formula, source, zone-centre TO phonon [cm⁻¹]
"ZnSe (cubic, 298 K)", measured, 213
ZnSe (80 K), measured, 207
"ZnO (P63mc, wurtzite, A1, bulk sample)", measured, 380
HgTe, measured, 116
ZnS0.597Se0.403 (higher-frequency of two TO modes), measured, 280.5
RbF (table mostly at 300 K), measured, 154
"Sn (diamond, k = 0)", measured, 200
"Cd0.95Zn0.05Te (main mode of mixed crystal, 80 K)", measured, 142.5
BP (cubic), measured, 800
ZnS0.816Se0.184 (higher-frequency of two TO modes), measured, 274
"EuSe (Fm-3m, cubic, 2 K)", measured, 134
"AlN (P63mc, wurtzite, E1)", measured, 669.3
"CaF2 (Fm-3m, fluorite, 80 K)", measured, 267
CsI (300 K), measured, 61.85
"Ga0.47In0.53As (InAs-like mode, epitaxial layer)", measured, 229
"CsI (Pm-3m, film, CsCl structure, 90 K)", measured, 65.5
"AlSb (F-43m, zincblende, 298 K)", measured, 318
"PbS (Fm-3m, NaCl type, 77 K)", measured, 67
"FeO (Fm-3m, rock salt, nonstoichiometric Fe(1-x)O, 298 K)", measured, 337.7
TmTe (Fm-3m), measured, 115
"GaP (F-43m, zincblende, 20 K)", measured, 366
"CdSe0.35Te0.65 (F-43m, zincblende, CdSe-like mode, 300 K)", measured, 172
EuS (300 K), measured, 178
"KI (Fm-3m, NaCl type)", measured, 100
"GaP (F-43m, zincblende, 300 K)", measured, 366.3
KBr, measured, 117
"GaN (F-43m, 3C, zero-pressure value of linear fit)", measured, 553
"In0.2Ga0.8As (F-43m, zincblende, GaAs-type mode, 298 K)", measured, 263
"AlAs (F-43m, zincblende, 298 K)", measured, 362
BaF2, measured, 189
GaSb, measured, 224
PbS, measured, 66.9